Q: What formation enthalpy has been measured for In2Se3 (hexagonal, 298 K)?
A: -326.4 kJ/mol.

Q: What formation enthalpy has been measured for Tl5Te3 (298 K)?
A: -216.7 kJ/mol.

Q: What formation enthalpy has been measured for SiC (beta, 298 K)?
A: -73.2 kJ/mol.

Q: What formation enthalpy has been measured for MoO2 (distorted rutile)?
A: -588 kJ/mol.

Task: give the experimental result for Be2SiO4 (298 K).
Answer: formation enthalpy -2144.3 kJ/mol

Q: What formation enthalpy has been measured for VP (298 K)?
A: -255.2 kJ/mol.

Task: give the experimental result for BeAl6O10 (298 K).
Answer: formation enthalpy -5624 kJ/mol

Q: What formation enthalpy has been measured for H2PtBr6(H2O)9 (298 K)?
A: -3054.7 kJ/mol.